Ni(ClO4)2(H2O)6 (P6/mmm) | measured | unit cell a = 15.528 Å, c = 5.169 Å